Table 6. Forbidden gap of some solids
Material	Eg (eV)
CoGeTe	0.6
Tl2GeSe3	1.7
Ag6Ge10P12	0.76
CeNiGe2	0